Reported measurements

| composition | unit cell, measured |
|---|---|
| Zn2VO4 (Fd-3m, spinel) | a = 8.395 Å |
| ZnAl2O4 (Fd-3m, gahnite (spinel)) | a = 8.101 Å |
| MnO2 (P42/mnm, rutile (β), 298 K) | c = 2.873 Å |
| ScFeB4 (YCrB4 type) | a = 5.884 Å, b = 11.318 Å, c = 3.342 Å |
| NaGaBP2O7(OH)3 (monoclinic) | a = 10.408 Å, b = 8.094 Å, c = 9.099 Å |
| KAl3Si3O10(OH)2 (muscovite) | a = 5.19 Å, b = 9.04 Å, c = 20.08 Å |
| GaPO4 (trigonal (quartz form), 747 K) | a = 4.935 Å, c = 11.079 Å |
| Ni2P (P-62m, Fe2P type, annealed at 850 C) | a = 5.864 Å |
| Fe3Al (cubic, CaF2-related) | a = 5.78 Å |
| CuEr3GeS7 (hexagonal) | a = 9.79 Å |
| Sr1.85Pr0.15FeMoO6 (I4/m, polycrystal, tetragonal double perovskite) | a = 5.568 Å, c = 7.904 Å |
| AlOOH (diaspore, Pbnm setting) | a = 4.401 Å, b = 9.425 Å, c = 2.845 Å |
| LaNi4.5Fe0.5 (after hydrogenation-dehydrogenation cycling) | a = 5.034 Å, c = 4.004 Å |
| OsAsSe (arsenopyrite type, 298 K) | c = 6.199 Å |
| CoFe2O4 (spinel, 293 K) | a = 8.38 Å |
| Zn(H2O)6ZrF6 (J6_1 type) | a = 9.79 Å, c = 10.13 Å |
| SrMgP2O7 (monoclinic) | a = 5.31 Å, b = 8.3 Å, c = 12.68 Å |
| (NH4)2Zr(S2O7)3(H2SO4) | a = 7.749 Å, b = 11.261 Å, c = 13.755 Å |
| VO2 (film, metallic monoclinic (mM)) | a = 5.69 Å, b = 4.59 Å, c = 5.29 Å |
| VO2 (monoclinic) | a = 5.346 Å, b = 4.518 Å, c = 5.739 Å |
| As (orthorhombic, black phosphorus type) | b = 11 Å |
| CoAsS (cobaltite) | a = 5.58 Å, b = 5.58 Å, c = 5.58 Å |
| SmFeSi (P4/nmm, PbFCl type) | a = 4.031 Å, c = 6.82 Å |
| KAl3(SO4)2(OH)6 (R-3m, alunite) | a = 6.96 Å, c = 17.41 Å |
| Mo (bcc) | a = 3.142 Å |
| SiO2 (cristobalite, tetragonal) | c = 6.9 Å |
| Pb2Fe(TeO6)Cl (müllerite, trigonal) | a = 5.204 Å, c = 8.965 Å |
| Mn2SiO4 (olivine, 297 K) | a = 4.904 Å, b = 10.601 Å, c = 6.259 Å |
| YbCu2Ge2 (I4/mmm, CeAl2Ga2 type) | a = 4.045 Å, c = 10.228 Å |
| CaH2 (C29 type) | a = 5.948 Å, b = 6.852 Å, c = 3.607 Å |
| CrSi (P213, B20 (FeSi type)) | a = 4.629 Å |
| Ir (Fm-3m, fcc, 298 K) | a = 3.839 Å |